Laboratory data

composition	isomer shift (experimental) [mm/s]
Sm5Fe2B6 (vs alpha-Fe, Fe1 6c site, for Fe, 80 K)	0.6